Measured properties

Experiments find that (Pb0.94Sr0.06)(Ti0.47Zr0.53)O3 (ceramic, perovskite, poled, constant stress, perpendicular to poling axis, 298 K) has a static permittivity of 1475. Experiments find that CdS (along a) has a static permittivity of 8.7. Experiment gives BeO (ceramic, α, at 10 GHz, 99.5% BeO, 2.90 g/cm3, 298 K) a static permittivity of 6.6. Experiment gives TiO2 (ceramic, at about 4 GHz) a static permittivity of 100. Experiment gives Al6Si2O13 (mullite, at 1 MHz, 298 K) a static permittivity of 6.6. Experiment gives Si3N4 (amorphous, film, approximate) a static permittivity of 7. Experiments find that BaTiO3 (ceramic, spark plasma sintered, annealed 1100 C, grain size 1.3 um, 6.00 g/cm3) has a static permittivity of 5491. Experiment gives Pb3MgNb2O9 (cubic, small-signal, approximate, 298 K) a static permittivity of 10000.